{"formula": "AlFe24(OH)12O6(PO4)17(H2O)75 (P63/m, cacoxenite)", "source": "lab-measured", "density [g/cm³]": 2.3}
{"formula": "Bi2Sr2CaCu2O8 (2212)", "source": "lab-measured", "density [g/cm³]": 6.4}